| Compound | Bandgap (eV) |
|---|---|
| Ga2.25As0.75Se2.25 | 1.7 |
| ZrSSe | 1.46 |